Experimental results

YBa2Cu3O7 (twinned crystal, possibly incompletely oxygenated) | experimental | superconducting temperature 87.3 K
HgBa2CaCu2O6 (Hg-1212, optimally doped, oxygen excess delta) | experimental | superconducting temperature 127 K